Laboratory data

Experiments find that Ti (99.0% purity, 298 K) has a Young's modulus of 110 GPa. Experiment gives BeAl2O4 (alexandrite (chrysoberyl), Cr-doped) a Young's modulus of 446 GPa. Experiment gives Hf (commercially pure, 0.2-3% Zr, 293 K) a Young's modulus of 141 GPa. Experiments find that Si (along [111], 300 K) has a Young's modulus of 186.5 GPa. Experiments find that Ti0.876Mo0.062Nb0.062 (polycrystal, β (cubic), as-cast, 11.1 wt% Mo, 10.8 wt% Nb, possible trace omega phase, 298 K) has a Young's modulus of 56.9 GPa. Experiments find that CdGeAs2 has a Young's modulus of 76 GPa. Experiments find that SiO2 (amorphous, quartz glass) has a Young's modulus of 72.1 GPa. Experiments find that Pb (approximate, rounded average value) has a Young's modulus of 16 GPa. Experiments find that Zr has a Young's modulus of 93.07 GPa. Experiment gives In (I4/mmm, body-centered tetragonal, 300 K) a Young's modulus of 12.61 GPa. Experiment gives ZrB2 a Young's modulus of 490 GPa. Experiments find that ZrC (Fm-3m, rock-salt (B1), sample density 6.118 g/cm3, not fully dense, 298 K) has a Young's modulus of 317.8 GPa.